TaON (P21/c) exhibits a band gap of 2.4 eV.

GeTa3 is metallic, so its band gap is 0 eV.